[lab-measured] AlCl3 (under own vapour pressure, above 1 atm): melting point = 192.4 °C
[lab-measured] P (white (alpha, bcc)): melting point = 44 °C
[lab-measured] HfC (Fm-3m, NaCl type): melting point = 3950 °C
[lab-measured] NF3 (solid): melting point = -206.6 °C
[lab-measured] ZnIn2S4: melting point = 1120 °C
[lab-measured] ZrGe (incongruent, peritectic): melting point = 2240 °C
[lab-measured] Na3AlF6 (cryolite): melting point = 1010 °C
[lab-measured] GeH3Cl: melting point = -52 °C
[lab-measured] Ti4P3 (incongruent): melting point = 2060 °C
[lab-measured] KMgCl3: melting point = 487 °C
[lab-measured] K2Pb(WO4)2: melting point = 856 °C
[lab-measured] FeTiP (congruent): melting point = 1850 °C
[lab-measured] HfC (Fm-3m, NaCl type): melting point = 3885 °C
[lab-measured] PrGa (incongruent (peritectic decomposition)): melting point = 1015 °C
[lab-measured] PuF6 (orthorhombic): melting point = 50.75 °C
[lab-measured] Tl2SnTe5 (tetragonal, incongruent): melting point = 286 °C